composition, source, diffusion prefactor D0 [cm²/s]
"Fe (couple of 1.1 wt% C steel with Armco iron, for C, 1198 to 1523 K)", experimental, 0.486
"CsBr (for Br, 688 to 803 K)", experimental, 14
"Ti0.75V0.25 (polycrystal, for U, 1173 to 1673 K)", experimental, 0.025
"Mg (P63/mmc, hcp, for Al, 573 to 673 K)", experimental, 39
Ge (for As), experimental, 12.7
Si (for Si), experimental, 1500
"Sn (for Sn, along c, 451 to 495 K)", experimental, 8.2
"Pt (Fm-3m, fcc, for Pt)", experimental, 0.3
"Ni (chemical diffusion, about 1 at.% Mo, for Mo, 1423 to 1673 K)", experimental, 3
"Al0.420Ni0.580 (polycrystal, for In, 1273 to 1623 K)", experimental, 0.000183
"Be (for Ni, 1073 to 1523 K)", experimental, 0.2
"Cr (chemical diffusion, 1 atm N2, 0% Ti, for N, 1273 to 1673 K)", experimental, 0.0096
"Ni0.422Pd0.578 (chemical interdiffusion, for Ni, 900 to 1200 K)", experimental, 0.38
Ge (for Li), experimental, 0.0012
"Co0.543Ga0.457 (polycrystal, for Co, 1250 to 1340 K)", experimental, 2000
"ZnSb (polycrystal, lattice term, above 400 C, for Sn, 673 to 773 K)", experimental, 2.3
Au (for Au), experimental, 0.13
"GaAs (F-43m, zincblende, for Mg)", experimental, 0.026
"Co0.938Ni0.062 (polycrystal, contains 0.1-0.2 Mg, for Co, 1483 to 1643 K)", experimental, 7.4
"Au (for Ag, 1004 to 1323 K)", experimental, 0.086
"Fe (Im-3m, α, interstitial mechanism, for C)", experimental, 0.011
"Fe (bcc, interstitial diffusion, for C)", experimental, 0.011
"Zn (for Zn, along c, 473 to 688 K)", experimental, 0.076
"Co0.494Ni0.506 (polycrystal, contains 0.1-0.2% Mg, for Co, 1373 to 1623 K)", experimental, 0.18